Experimental results

When BaTiO3 (P4mm, tetragonal, tetragonal P4mm to cubic Pm-3m transition) is measured, the ferroelectric Curie temperature is 393 K. Researchers measured BiKTi2O6 (tetragonal) and found that its ferroelectric Curie temperature is 643 K. Researchers measured BaTiO3 (cubic-tetragonal equilibrium transition temperature) and found that its ferroelectric Curie temperature is 393 K. When Pb(Mn0.3333Nb0.6667)O3 (pseudocubic perovskite, relaxor) is measured, the ferroelectric Curie temperature is 153 K. Researchers measured Zn0.91Li0.09O (from dielectric anomaly) and found that its ferroelectric Curie temperature is 470 K. Researchers measured BaTiO3 (perovskite, extremely pure crystal) and found that its ferroelectric Curie temperature is 401 K. When RbFe(MoO4)2 (trigonal) is measured, the ferroelectric Curie temperature is 3.8 K. Researchers measured H2(UO2)2(AsO4)2(H2O)8 and found that its ferroelectric Curie temperature is 253 K. Researchers measured Ba2NaNb5O15 (tungsten bronze, P4/mbm to polar P4bm transition) and found that its ferroelectric Curie temperature is 858 K. When K5.7Li4.07Nb10.23O30 (P4bm, tetragonal tungsten bronze type) is measured, the ferroelectric Curie temperature is 613 K. Researchers measured BaTiO3 (perovskite, approximate) and found that its ferroelectric Curie temperature is 400 K. When KNbO3 is measured, the ferroelectric Curie temperature is 700 K. Researchers measured PbIn0.315Nb0.315Ti0.37O3 (perovskite, morphotropic phase boundary composition) and found that its ferroelectric Curie temperature is 593 K. When K3Fe5F15 is measured, the ferroelectric Curie temperature is 490 K. When TbMnO3 (orthorhombically distorted perovskite, approximate, spiral-spin-induced ferroelectricity at lock-in transition) is measured, the ferroelectric Curie temperature is 27 K. Researchers measured RbH3(SeO3)2 (approximate; orthorhombic to monoclinic, polar along b) and found that its ferroelectric Curie temperature is 153 K. Researchers measured Pb0.974Ge0.026Te (6.8e+17 carriers per cm³, p-type, from soft-mode frequency, cubic to rhombohedral) and found that its ferroelectric Curie temperature is 76 K. Researchers measured K0.95Li0.05Ta0.5Nb0.5O3 (cooling run) and found that its ferroelectric Curie temperature is 357 K.